Experimental results

Measurements on BaFeSi4O10 (P4/ncc, gillespite, X-ray density) yield a density of 3.4 g/cm³.
By experiment, one obtains for PbTlAs5S9 (Pbca, hutchinsonite, calculated from cell) a density of 4.6 g/cm³.
By experiment, one obtains for Cu2ZnGeS4 (orthorhombic wurtz-stannite, observed) a density of 4.4 g/cm³.
By experiment, one obtains for MgCO3(H2O)3 (nesquehonite, calculated from crystal cell) a density of 1.8 g/cm³.
Measurements on Ca2Sb (I4mm) yield a density of 3.6 g/cm³.
By experiment, one obtains for PuAl3 (hexagonal, form stable below 1188 K) a density of 6.9 g/cm³.
By experiment, one obtains for Zn (specific gravity, commercial purity) a density of 7.1 g/cm³.
Measurements on Sb2Se3 (orthorhombic) yield a density of 5.8 g/cm³.
By experiment, one obtains for U (initial density of shock samples) a density of 19 g/cm³.
Measurements on Cu2O (Pn-3m, cuprite, from specific gravity of mineral) yield a density of 6.1 g/cm³.
By experiment, one obtains for Ta2O5 a density of 8.2 g/cm³.
Measurements on CeDyS3 (Pnma, Gd2S3 type, X-ray density) yield a density of 6 g/cm³.
By experiment, one obtains for NdB6 a density of 4.9 g/cm³.
Measurements on Ni(NO3)2(H2O)6 (287 K) yield a density of 2.1 g/cm³.
By experiment, one obtains for As4S4 (P21/c, realgar (α), 298 K) a density of 3.5 g/cm³.
By experiment, one obtains for Cu4O3 (I41/amd, paramelaconite, tetragonal) a density of 6 g/cm³.